ZnS (β, 300 K) | measured | static permittivity 8.6
SiO2 (quartz, clamped, in the basal plane) | measured | static permittivity 4.43
CaDy0.5Nb0.5O3 (ceramic, microwave frequency) | measured | static permittivity 32
(La0.6667TiO3)0.5(LaAlO3)0.5 (ceramic, perovskite, at microwave frequency) | measured | static permittivity 34
NiSO4(H2O)6 (α, along c) | measured | static permittivity 6.3
Pb5Ge2SiO11 (Czochralski-grown, along c, 298 K) | measured | static permittivity 150
CaTiO3 (film, fully crystalline thin film in capacitor, approximate) | measured | static permittivity 105
BaTiO3 (ceramic, dry-process powder, sintered at 1350 C, 293 K) | measured | static permittivity 2000
Se (trigonal, in the basal plane) | measured | static permittivity 8
PbSO4 (Pnma, polycrystal, baryte structure, 298 K) | measured | static permittivity 19.43
LiGaO2 (clamped, along a, 298 K) | measured | static permittivity 6.8
Ba3(Zr0.09Zn0.845Ni0.125Ta1.94)O9 (ceramic, microwave frequency, sintered 1520 C 48 h) | measured | static permittivity 30
CdTe (component 11, from infrared measurement, 297 K) | measured | static permittivity 10.6
CdS (hexagonal 6mm, unclamped (constant stress), along c) | measured | static permittivity 10.3
AlN (ceramic, at 1 MHz, >99.5% pure) | measured | static permittivity 8.9
Ba3ZnTa2O9 (ceramic, perovskite, microwave frequency) | measured | static permittivity 29
Li0.5Nd0.5TiO3 (ceramic, microwave frequency) | measured | static permittivity 82
VO2 (semiconducting (low-temperature), perpendicular to c axis of the rutile cell, in the basal plane, 300 K) | measured | static permittivity 39
KH2PO4 (constant stress, along a) | measured | static permittivity 42
Si3N4 | measured | static permittivity 6
Pb(Zr0.52Ti0.48)O3 (ceramic, perovskite, poled, constant stress, along poling axis, 298 K) | measured | static permittivity 730
Pb0.965La0.025Ti0.965Mn0.01O2.9525 (ceramic, tetragonal perovskite, poled ceramic, clamped, along poling axis, along c, 298 K) | measured | static permittivity 140
Pb0.91La0.09(Zr0.65Ti0.35)0.9775O3 (film, epitaxial sputtered film, nominal composition) | measured | static permittivity 710
MgAl2O4 (298 K) | measured | static permittivity 8.3